Experimental results

(AlN)8.6(SiO2)0.3(Si3N4)0.7 (2Hδ) by measurement -> unit cell a = 3.08 Å, c = 5.3 Å
Rh2Ge (Ni2Si type) by measurement -> unit cell a = 7.58 Å, b = 5.45 Å, c = 4.01 Å
NbSi2 (hexagonal) by measurement -> unit cell a = 4.8 Å, c = 6.6 Å
Cu5Cd8 (γ, cI52) by measurement -> unit cell a = 9.62 Å
TlSe (I4/mcm, TlSe type, normal conditions) by measurement -> unit cell a = 8.02 Å, c = 7 Å
Ca5(PO4)3F (P63/m, fluorapatite) by measurement -> unit cell c = 6.88 Å
NpSe3 (ZrSe3 type) by measurement -> unit cell a = 5.64 Å, b = 4.01 Å
KClO4 (NaCl type (radical centres), high-temperature form, above 300 C) by measurement -> unit cell a = 7.47 Å
Na3.1Eu2.9AlAs4 (hexagonal, 200 K) by measurement -> unit cell a = 9.56 Å, c = 7.44 Å
Pb12O6Mn5Mg2Cl4(OH)12(SO4)(CO3)4 (P42/nnm, philolithite) by measurement -> unit cell a = 12.63 Å, c = 12.6 Å
Sm6NiGe2S14 (hexagonal) by measurement -> unit cell c = 5.74 Å
Pb(Sc0.5Ta0.5)O3 (Pm-3m, disordered perovskite, basic unit cell, B-site disordered) by measurement -> unit cell a = 4.07 Å
Al2TiO5 (powder, orthorhombic) by measurement -> unit cell c = 9.64 Å
Cu (from interpolated thermal expansion measurements, 613.7 K) by measurement -> unit cell a = 3.64 Å
Er6Co7Ga21 (Ho6Co7Ga21 type) by measurement -> unit cell a = 16.65 Å, c = 4.12 Å
FeS2 (Pa-3, pyrite) by measurement -> unit cell a = 5.43 Å